{"formula": "FeSiO3 (ferrosilite, 298 K)", "source": "lab-measured", "formation enthalpy [kJ/mol]": -1200}